Laboratory data

formula	bulk modulus (experimental) [GPa]
Rh (298 K)	265
Yb	13
RbF (Fm-3m, rocksalt, adiabatic)	27
CaF2 (Fm-3m, fluorite, low-temperature limit)	88